Task: give the experimental result for KNbO3 (orthorhombic perovskite, Bmm2 setting, 298 K).
Answer: unit cell a = 5.697 Å, b = 3.971 Å, c = 5.721 Å

Q: What unit cell has been measured for Bi4(GeO4)3?
A: a = 10.52 Å.

Task: give the experimental result for Ag4Pb20Sb14As10S58 (parasterryite).
Answer: unit cell a = 8.396 Å, c = 43.884 Å

Task: give the experimental result for MgNi2Sn.
Answer: unit cell a = 6.05 Å

Q: What unit cell has been measured for LiAlSi4O10 (petalite)?
A: a = 11.77 Å, b = 5.13 Å.

Task: give the experimental result for Rb2O (Fm-3m, anti-fluorite, 298 K).
Answer: unit cell a = 6.76 Å

Q: What unit cell has been measured for C (Fd-3m, diamond)?
A: a = 3.56 Å.

Q: What unit cell has been measured for BaSe (Fm-3m, rock-salt (B1))?
A: a = 6.633 Å.

Task: give the experimental result for InAsTe (cubic).
Answer: unit cell a = 6.13 Å

Q: What unit cell has been measured for Y15Mo85 (film, fcc-II (metastable fcc), metastable, formed by 200 keV Xe ion mixing of multilayers; nominal overall film composition)?
A: a = 4.04 Å.

Q: What unit cell has been measured for LiCl (Fm-3m, rock salt)?
A: a = 5.143 Å.

Task: give the experimental result for Ti0.507Co0.493 (cubic TiCo).
Answer: unit cell a = 3.002 Å